Reported measurements

| compound | density [g/cm³], measured |
|---|---|
| Pb2V2O7 (P21/c, chervetite, calculated from X-ray cell) | 6.4 |
| NaAlSiO4 (nepheline) | 2.6 |